Experimental results

composition	static permittivity (lab-measured)
LiGaO2 (constant stress, along a, 298 K)	7
CaTiO3 (ceramic, perovskite, at microwave frequencies)	162
SiO2 (quartz, 293 K)	4.3
Pb0.915La0.085(Zr0.65Ti0.35)0.97875O3 (ceramic)	5000
EuBa2NbO6 (Fm-3m, at 1 MHz)	11
HgS (cinnabar, from infrared measurement, along c, 298 K)	32.5
SiO2 (quartz, surface-wave substrate)	4.5
Sr0.5Ba0.5Nb2O6 (at 15 MHz, along c)	450
MgNb2O6 (at 5 to 500 kHz, along a, 298 K)	16.4
Al2O3 (ceramic, at 1 GHz, density 3.676 g/cm3, not fully dense, 298 K)	9.1
S (slowly varying field, along b)	3.97
BaTiO3 (ceramic, tetragonal perovskite, poled, eps33 along poling axis, 298 K)	1900